Values from experiment

By experiment, one obtains for ICl3 (269 K) a density of 3.202 g/cm³. Measurements on CoAsS (Pca21, cobaltite, X-ray density) yield a density of 6.335 g/cm³.